composition & method & superconducting temperature [K] \\
\hline
YBa2Cu3O6.99 (polycrystal, zero resistance; c-axis oriented grains, minor Y2BaCuO5; oxygen content estimated from thermopower) & experiment & 92 \\
La & experiment & 5.6 \\
W (film) & experiment & 5.5 \\
NbN (Fm-3m, B1 (NaCl type), under 5% nonmetal vacancies) & experiment & 17 \\
BiCu & experiment & 1.3 \\
K3C60 (powder) & experiment & 18 \\
TlBa2Ca2Cu3O9 (Tl-1223, self-flux grown, nominal oxygen content) & experiment & 121 \\
La1.85Sr0.15CuO4 (film, nominal value) & experiment & 40 \\
BiPd0.45Pt0.55 & experiment & 3.7 \\
UBe13 (unannealed) & experiment & 0.85 \\
Mo6Se8 (R-3, Chevrel phase) & experiment & 6.3 \\
Nb3Sn (Pm-3n, polycrystal, Cr3Si type, arc-melted, annealed at 900 C) & experiment & 18 \\
ZrRhP (Pnma, C37 (Co2Si type)) & experiment & 1.6 \\
Re7B3 & experiment & 3.3 \\
Nb0.85Au0.15 (Pm-3n, A15, arc-melted) & experiment & 8 \\
UPt3 & experiment & 0.4 \\
Ru2Sc & experiment & 1.7 \\
Ni0.175V0.825 (Pm-3n, A15) & experiment & 0.78 \\
Rb3C60 (powder) & experiment & 30 \\
C (film, diamond, heavily boron-doped, nanocrystalline, approximate) & experiment & 2 \\
Ag0.25Te0.75 (simple cubic, metastable, splat-cooled) & experiment & 2.6 \\
Cu1.8Mo6S8 (PbMo6S8 type) & experiment & 11 \\
Mo6Se8 (polycrystal) & experiment & 6.2 \\
Nb3Ge (Pm-3n, A-15, stabilized by traces of oxygen or aluminium) & experiment & 23 \\
Nb0.510N0.490 (Fm-3m, film, B1 (NaCl type)) & experiment & 16 \\
Re24Sc5 (A12) & experiment & 2.2 \\
Zr87Si13 (amorphous) & experiment & 3 \\
LaMg2 (Fd-3m, C15) & experiment & 1.1 \\
Rh & experiment & 0.00032 \\
SmMo6S8 (R-3, Chevrel phase, rhombohedral) & experiment & 2.4 \\
La1.92Sr0.08CuO4 (approximate) & experiment & 21 \\
AlLa3 (P63/mmc, D0_19) & experiment & 5.6 \\